Experimental results

Measurements on Rb2Fe(SO4)2(H2O)6 (monoclinic, greatest principal value) yield a refractive index of 1.5.
Measurements on HCaAsO4(H2O)2 (at 589 nm, greatest principal value) yield a refractive index of 1.6.
By experiment, one obtains for CdSe (at 3390 nm, hexagonal, in the basal plane) a refractive index of 2.5.
By experiment, one obtains for NaF (mean index, visible light) a refractive index of 1.3.
By experiment, one obtains for HNaNH4PO4(H2O)4 (at 589 nm, greatest principal value) a refractive index of 1.5.
By experiment, one obtains for SnO2 (P42/mnm, at 589 nm, cassiterite, natural mineral, in the basal plane) a refractive index of 2.
Measurements on TiSi2 (at 1549.8 nm, C54, along a) yield a refractive index of 2.1.
Measurements on H7NH4Ca2(PO4)4(H2O)2 (at 589 nm, middle principal value) yield a refractive index of 1.5.